Values from experiment

Task: give the experimental result for MgGa2S4 (MgGa2S4 type, monoclinic (mC84)).
Answer: unit cell a = 12.74 Å, b = 22.54 Å, c = 6.43 Å

Q: What unit cell has been measured for Th2Zn (I4/mcm, powder, CuAl2 type (C16))?
A: a = 7.6 Å, c = 5.64 Å.

Q: What unit cell has been measured for MnO (NaCl type, defect or distorted structure)?
A: a = 4.445 Å.

Task: give the experimental result for Rh2Ge (PbCl2-like, Pbnm axis setting).
Answer: unit cell a = 7.57 Å, b = 5.44 Å, c = 4 Å